Values from experiment

## Cr7C3
Experimental results
linear thermal expansion coefficient: 11 10⁻⁶/K

## Ca0.5Sr0.5Zr4P6O24 (ceramic)
Experimental results
linear thermal expansion coefficient: 3 10⁻⁶/K

## La0.9Sr0.1Ga0.9Ni0.1O3 (perovskite, 573 to 973 K)
Experimental results
linear thermal expansion coefficient: 12 10⁻⁶/K

## Al0.8Ga0.2PO4 (powder, low-cristobalite, along c)
Experimental results
linear thermal expansion coefficient: 35 10⁻⁶/K